Values from experiment

| composition | unit cell, measured |
|---|---|
| Fe2P2O7 (triclinic, C-centred cell, Z=2) | a = 6.649 Å, b = 8.484 Å, c = 4.488 Å |
| K2Hg(CN)4 (cubic) | a = 12.786 Å |